Measured properties

composition, source, unit cell
"OsAsS (arsenopyrite type, 298 K)", measured, b = 5.925 Å